Values from experiment

KF (Fm-3m, NaCl structure, 298 K) by measurement -> thermal conductivity 7.1 W/(m K)
TiHfInC (211 MAX phase, 298 K) by measurement -> thermal conductivity 20 W/(m K)
VC (Fm-3m, NaCl type) by measurement -> thermal conductivity 38.9 W/(m K)
Au (298 K) by measurement -> thermal conductivity 295 W/(m K)
Be (P63/mmc, polycrystal, hcp α, 99.9% pure, 600 K) by measurement -> thermal conductivity 120 W/(m K)
Cd (573 K) by measurement -> thermal conductivity 87.9 W/(m K)
ZrO2 (ceramic) by measurement -> thermal conductivity 1.98 W/(m K)
CaCO3 (in the basal plane, 273 K) by measurement -> thermal conductivity 4.3 W/(m K)
Ag (film, plating) by measurement -> thermal conductivity 422 W/(m K)
BaCu2Te2 (α-BaCu2S2 type, without added Cu, 298 K) by measurement -> thermal conductivity 0.9 W/(m K)
SiC (ceramic, α, sintered, 3.10 g/cm3, 473 K) by measurement -> thermal conductivity 102.6 W/(m K)
Th (fcc, 293 K) by measurement -> thermal conductivity 54.4 W/(m K)